Researchers measured Sr3Mn2O7 (I4/mmm, powder, n=2 Ruddlesden-Popper) and found that its Néel temperature is 160 K.
Researchers measured NiCrO4 (Cmcm, orthorhombic) and found that its Néel temperature is 23 K.